WC (ceramic) was studied experimentally, and its Young's modulus equals 680 GPa.

As measured, W2C (β) is found to have a Young's modulus of 420 GPa.

Cu (293 K) was studied experimentally, and its Young's modulus equals 115.2 GPa.

As measured, Ti3SnC2 (polycrystal, 312 MAX phase, 298 K) is found to have a Young's modulus of 245 GPa.

Si3N4 (amorphous, film, LPCVD) was studied experimentally, and its Young's modulus equals 302 GPa.

As measured, LaPO4 is found to have a Young's modulus of 133 GPa.

As measured, SiC (α, whisker, along fibre axis) is found to have a Young's modulus of 480.53 GPa.

Nb4AlC3 (ceramic, highly textured sample, in the basal plane) was studied experimentally, and its Young's modulus equals 365 GPa.

As measured, Si3N4 (amorphous, film) is found to have a Young's modulus of 216 GPa.

HfC (298 K) was studied experimentally, and its Young's modulus equals 421 GPa.

Zr (hcp) was studied experimentally, and its Young's modulus equals 94.8 GPa.

TiB2 (P6/mmm, hexagonal, orientation average from single-crystal elastic constants) was studied experimentally, and its Young's modulus equals 538 GPa.

Be (fibre) was studied experimentally, and its Young's modulus equals 303 GPa.

As measured, ThO2 (ceramic, with 0.5% CaO, 573 K) is found to have a Young's modulus of 236.35 GPa.

HfC was studied experimentally, and its Young's modulus equals 424 GPa.

Si3N4 (ceramic, approximate) was studied experimentally, and its Young's modulus equals 300 GPa.